Researchers measured Fe0.745Al0.255 (Pm-3m, B2, for Al) and found that its activation energy of diffusion is 2.45 eV.
When InP (self-diffusion, for In) is measured, the activation energy of diffusion is 3.85 eV.
When CdS (for S, 973 to 1173 K) is measured, the activation energy of diffusion is 1.9 eV.
Researchers measured InP (for Au) and found that its activation energy of diffusion is 0.724 eV.
When CoCr2O4 (spinel, for Co, 1273 to 1673 K) is measured, the activation energy of diffusion is 3.9 eV.
Researchers measured TiCuH0.94 (polycrystal, tetragonal, for H, 465 to 560 K) and found that its activation energy of diffusion is 0.84 eV.
When GaAs (for Co, 1023 to 1323 K) is measured, the activation energy of diffusion is 2.64 eV.
Researchers measured Fe (γ (fcc), interstitial diffusion, for C) and found that its activation energy of diffusion is 1.4 eV.
Researchers measured TaH0.056 (tracer diffusion, H/Ta = 5.6%, for H, 320 to 425 K) and found that its activation energy of diffusion is 0.138 eV.
Researchers measured TiCuH0.94 (tetragonal, for H, 360 to 560 K) and found that its activation energy of diffusion is 0.87 eV.
Researchers measured SiO2 (amorphous, silica glass, molecular oxygen, for O2, 973 to 1373 K) and found that its activation energy of diffusion is 1.0228 eV.
Researchers measured Cu (at 0.79-0.98 of melting point, for Pd) and found that its activation energy of diffusion is 2.36 eV.
Researchers measured Si (singly positive defect component, equilibrium, for Ga) and found that its activation energy of diffusion is 3.92 eV.
When PbS (for Pb, 773 to 1073 K) is measured, the activation energy of diffusion is 1.52 eV.
Researchers measured Co (99.9+% purity, for Co) and found that its activation energy of diffusion is 2.9358 eV.
Researchers measured Ge (for Ge, 1063 to 1193 K) and found that its activation energy of diffusion is 3.1873 eV.